Measured properties

| formula | Debye temperature [K], measured |
|---|---|
| HgS (extrapolated to 0 K, calorimetric, 0 K) | 152 |
| Hf (α, hcp) | 252 |
| KCl (low-temperature limit, T^3 region below 4 K, calorimetric) | 233 |
| Cu (from elastic constants at 0 K, elastic) | 347 |
| (Mg0.8Fe0.2)2SiO4 (spinel, Debye fit to Cp, 350-700 K, calorimetric) | 944 |
| Eu8Ga16Ge30 (type-I clathrate, calorimetric) | 302 |
| HgSe (80 K) | 212 |
| Cu (from elastic data at 290 K, elastic, 290 K) | 342 |